## Ba0.75Sr0.25RuO3 (P63/mmc, 4H)
Experimental results
unit cell: a = 5.7 Å, c = 9.47 Å